Task: give the experimental result for Al2O3.
Answer: transverse speed of sound 6300 m/s